Measured properties

Sb2S3 (amorphous, 298 K) | measured | formation enthalpy -147 kJ/mol